Values from experiment

Task: give the experimental result for La0.6Sr0.4FeO2.920 (powder, rhombohedral, air-quenched from 1100 C, hexagonal axes, 298 K).
Answer: unit cell a = 5.535 Å, c = 13.507 Å